Measured properties

Researchers measured Zn (hexagonal, adiabatic, 670 K) and found that its elastic constant C13 is 50.2 GPa.
When LiIO3 (hexagonal, constant electric field, 298 K) is measured, the elastic constant C13 is 9.25 GPa.
Researchers measured CdS (P63mc, greenockite, constant electric field, 298 K) and found that its elastic constant C13 is 46.2 GPa.
Researchers measured Mg2SiO4 (forsterite (olivine), 298 K) and found that its elastic constant C13 is 69 GPa.
When H2O (ice, adiabatic, artificial ice, corrected to -16 C, 257 K) is measured, the elastic constant C13 is 5.81 GPa.
When Mg1.82Fe0.18SiO4 (olivine, 298 K) is measured, the elastic constant C13 is 70.5 GPa.
When Zn4Si2O7(OH)2(H2O) (hemimorphite, 298 K) is measured, the elastic constant C13 is 43.9 GPa.
When CaCO3 (R-3c, calcite, 348 K) is measured, the elastic constant C13 is 53.32 GPa.
Researchers measured Ba3B6O12 (β, 298 K) and found that its elastic constant C13 is 49.4 GPa.
Researchers measured Sb (295 K) and found that its elastic constant C13 is 29.2 GPa.
Researchers measured Cd (298 K) and found that its elastic constant C13 is 40.6 GPa.
Researchers measured Na0.47Ca0.53Al1.53Si2.47O8 (plagioclase, twinned natural crystal, treated as monoclinic) and found that its elastic constant C13 is 44.2 GPa.
When Tl (75 K) is measured, the elastic constant C13 is 30 GPa.
When Bi (trigonal, 293 K) is measured, the elastic constant C13 is 24.5 GPa.
When Cd (P63/mmc, hcp (Mg type)) is measured, the elastic constant C13 is 40.3 GPa.
Researchers measured PbMoO4 (I41/a, 298 K) and found that its elastic constant C13 is 53 GPa.
When NaNO3 (R-3c, nitratine, 298 K) is measured, the elastic constant C13 is 19.3 GPa.
Researchers measured Ca10(PO4)6F2 (fluorapatite, 298 K) and found that its elastic constant C13 is 56 GPa.
Researchers measured SiO2 (α-cristobalite) and found that its elastic constant C13 is -4 GPa.
When UPt3 (P63/mmc, hexagonal, 300 K) is measured, the elastic constant C13 is 169.5 GPa.
Researchers measured CdSe (constant electric field, 298 K) and found that its elastic constant C13 is 39.3 GPa.
When BaSO4 (barite, 298 K) is measured, the elastic constant C13 is 32 GPa.
Researchers measured Zn (P63/mmc, hcp, 77 K) and found that its elastic constant C13 is 55.2 GPa.
Researchers measured GaN (wurtzite) and found that its elastic constant C13 is 106 GPa.
Researchers measured FeSO4(H2O)7 (monoclinic, 298 K) and found that its elastic constant C13 is 17.4 GPa.
When CdGeAs2 (tetragonal, 298 K) is measured, the elastic constant C13 is 59.7 GPa.
Researchers measured Y (hexagonal, 200 K) and found that its elastic constant C13 is 18 GPa.
Researchers measured In (bct, 371 K) and found that its elastic constant C13 is 40.4 GPa.
Researchers measured H2O (hexagonal ice, 250 K) and found that its elastic constant C13 is 6.24 GPa.
When Pr (300 K) is measured, the elastic constant C13 is 14.3 GPa.
When NbSe2 is measured, the elastic constant C13 is 31 GPa.
Researchers measured H2O (ice, 200 K) and found that its elastic constant C13 is 6.5 GPa.